Reported measurements

| formula | unit cell, lab-measured |
|---|---|
| BaZrO3 (perovskite, cubic or pseudocubic cell) | a = 4.19 Å |
| Ca2RuH6 (Fm-3m, powder, fluorite-type metal lattice) | a = 7.24 Å |
| NaBO2 | a = 11.925 Å, c = 6.439 Å |
| Cd (hcp) | a = 2.985 Å, c = 5.621 Å |
| Ca2GeS4 (orthorhombic) | b = 8.184 Å |
| ThO2 (Fm-3m, fluorite, 1215 K) | a = 5.645 Å |
| NiSb2 (marcasite, 298 K) | c = 3.832 Å |
| LaVO3 (Pm-3m, cubic perovskite, 1373 K) | a = 3.96 Å |
| LuNi5Ge3 (YNi5Si3 type) | a = 18.973 Å, b = 3.826 Å, c = 6.775 Å |
| YOF (P4/nmm, γ, tetragonal PbFCl type) | a = 3.91 Å, c = 5.43 Å |
| La2SnS5 (orthorhombic, La2SnS5 type) | c = 3.96 Å |
| Sb (trigonal, hexagonal axes) | a = 4.299 Å, c = 11.25 Å |